Laboratory data

[lab-measured] PrScO3: Curie-Weiss temperature = -8 K
[lab-measured] Gd3Rh2 (polycrystal, Y3Rh2 type): Curie-Weiss temperature = 56 K
[lab-measured] Mn3Ge2: Curie-Weiss temperature = 339 K
[lab-measured] Pd0.93Gd0.07: Curie-Weiss temperature = 3 K
[lab-measured] UCu2Ge2 (I4/mmm, ThCr2Si2 type): Curie-Weiss temperature = 70 K
[lab-measured] PrB4 (P4/mbm, UB4 type): Curie-Weiss temperature = 5 K
[lab-measured] CrH: Curie-Weiss temperature = -247 K
[lab-measured] Eu3Ni7B2: Curie-Weiss temperature = -30 K